Values from experiment

composition, source, unit cell
"AlFe24O6(PO4)17(OH)12(H2O)75 (cacoxenite, hexagonal)", experimental, c = 10.65 Å
"In2Fe2CuO7 (P63/mmc, (2,1)-type)", experimental, "a = 3.35 Å, c = 28.87 Å"
"Na2Ta4O11 (R-3c, natrotantite)", experimental, a = 6.2 Å
"Na11.08Sn2SbS12 (tetragonal, 280 K)", experimental, "a = 13.8 Å, c = 27.5 Å"
Cs4Re6S13, experimental, "a = 10.02 Å, b = 17.21 Å, c = 13.73 Å"
LiBH4 (orthorhombic), experimental, "a = 6.83 Å, b = 4.45 Å"
BaSi2O5 (orthorhombic), experimental, a = 4.64 Å
RbMnFeF6 (NH4MnFeF6 type), experimental, "a = 7.91 Å, b = 12.86 Å, c = 10.62 Å"
"Sc (α, 298 K)", experimental, "a = 3.31 Å, c = 5.27 Å"
"SrSn0.7Fe0.3O3 (powder, GdFeO3-type perovskite, oxygen-deficient)", experimental, "a = 5.68 Å, b = 5.66 Å, c = 8 Å"
"CaGeF6 (R-3, LiSbF6 type)", experimental, c = 13.98 Å
Na2AuSb (orthorhombic), experimental, "a = 9.28 Å, b = 7.56 Å, c = 5.84 Å"
"Ho (P63/mmc, polycrystal, hcp, 293 K)", experimental, c = 5.61 Å
"LiAl (δ, cubic)", experimental, a = 6.37 Å
"SrTiO3 (film, out-of-plane, from (004) line, film on (001) LaAlO3, 298 K)", experimental, a = 3.91 Å
Fe (bcc), experimental, a = 2.9 Å
"AlTm3C (Pm-3m, cubic antiperovskite)", experimental, a = 4.78 Å
YbCl2 (SrI2 type), experimental, b = 6.95 Å
LaS2 (monoclinic), experimental, "a = 8.18 Å, b = 8.13 Å, c = 4.03 Å"
"Tl2Se (P4/n, tetragonal)", experimental, "a = 8.54 Å, c = 12.71 Å"
"MoNbTaVW (Im-3m, bcc)", experimental, a = 3.18 Å
Ti2Ni (Fd-3m), experimental, a = 11.3 Å
"Na7Th6F31 (R-3, Na7Zr6F31 type, rhombohedral, hexagonal axes, along c)", experimental, c = 9.91 Å
"Ni5P4 (P63mc, Ni5P4 type)", experimental, a = 6.8 Å